When Pb(Co0.3333Nb0.6667)O3 (monoclinic perovskite, relaxor) is measured, the ferroelectric Curie temperature is 175 K.